InAs (direct, at 0 K, 0 K) | lab-measured | band gap 0.42 eV
Os2Si3 (Pbcn, orthorhombic, resistivity vs temperature) | lab-measured | band gap 2.3 eV
InN (298 K) | lab-measured | band gap 0.63 eV
GaP (F-43m, zinc-blende, indirect) | lab-measured | band gap 2.3 eV
VO2 (semiconducting phase, from analysis of transport data, electrical measurements) | lab-measured | band gap 0.61 eV
Li2ZnSnS4 | lab-measured | band gap 2.87 eV
C (Fd-3m, film, diamond, conventional microcrystalline film) | lab-measured | band gap 5.2 eV
ZnSe (p-type) | lab-measured | band gap 2.7 eV
PtSb2 | lab-measured | band gap 0.1 eV
InSb (low temperature, two-photon magnetoabsorption) | lab-measured | band gap 0.24 eV
CdS (298 K) | lab-measured | band gap 2.5 eV
Sc2O3 (Ia-3) | lab-measured | band gap 5.9 eV
AgGaSe2 (chalcopyrite) | lab-measured | band gap 1.65 eV
BiMn2O5 (approximate value) | lab-measured | band gap 1.2 eV
InSb (extrapolated to 0 K, 0 K) | lab-measured | band gap 0.24 eV
TiO2 (film, sol-gel electrode from ethanol-isopropanol, as prepared) | lab-measured | band gap 3.03 eV
Se (hexagonal) | lab-measured | band gap 1.77 eV
Cu3SbS3 (approximate value) | lab-measured | band gap 1.83 eV
CuInSe2 (band-to-band emission peak, p-type, photoluminescence) | lab-measured | band gap 1.03 eV
GaSb (minimum gap, Varshni fit extrapolated to 0 K, 0 K) | lab-measured | band gap 0.81 eV
GaAs (direct, unstrained) | lab-measured | band gap 1.42 eV
ZnO (P63mc, wurtzite, direct, 300 K) | lab-measured | band gap 3.39 eV
Ag2Te | lab-measured | band gap 0.06 eV
GaAs (direct) | lab-measured | band gap 1.35 eV
TiO2 (P42/mnm, rutile, along c) | lab-measured | band gap 3.05 eV
ZnSiAs2 (pseudodirect, 298 K) | lab-measured | band gap 1.74 eV
GaAs (direct, Faraday rotation, 297 K) | lab-measured | band gap 1.43 eV
Bi2W2O9 (aurivillius-like) | lab-measured | band gap 3.0 eV
Pb0.986Eu0.014Te (interband magnetoabsorption, 1.8 K) | lab-measured | band gap 0.25 eV
Tl6SeI4 (direct) | lab-measured | band gap 1.86 eV
Cu2ZnSnSe4 (film, 298 K) | lab-measured | band gap 0.99 eV
Al2O3 (film, plasma-enhanced ALD film on GaN, XPS and UPS) | lab-measured | band gap 6.7 eV